{"formula": "In0.53Ga0.47As (approximate, summary of several experiments, with In0.52Al0.48As)", "source": "experimental", "size of the valence band offset [meV]": 200}